compound & method & Debye temperature [K] \\
\hline
Cd (room temperature fit, calorimetric, 298 K) & experiment & 172 \\
Na0.9Mo6O17 (purple bronze, calorimetric) & experiment & 290 \\
Nb0.7Ta0.3 & experiment & 259 \\
Cr (bulk value, not surface) & experiment & 600 \\